Experiment gives Pu (Im-3m, ε, for Pu, 765 to 886 K) an activation energy of diffusion of 66.9 kJ/mol.

Experiments find that W (for Ir, 2007 to 2960 K) has an activation energy of diffusion of 506.2 kJ/mol.

Experiment gives MgO (for O) an activation energy of diffusion of 344 kJ/mol.

Experiment gives Al0.9796Zn0.0204 (polycrystal, for Zn, 714 to 894 K) an activation energy of diffusion of 116.9 kJ/mol.

Experiments find that Cu (for Ni, 613 to 950 K) has an activation energy of diffusion of 225 kJ/mol.

Experiments find that U0.39Zr0.61 (polycrystal, for U, 1173 to 1338 K) has an activation energy of diffusion of 168.7 kJ/mol.

Experiments find that Fe0.9703Mn0.0297 (polycrystal, for Mn, 983 to 1573 K) has an activation energy of diffusion of 222.3 kJ/mol.

Experiments find that InSb (for Se, 470 to 720 K) has an activation energy of diffusion of 125 kJ/mol.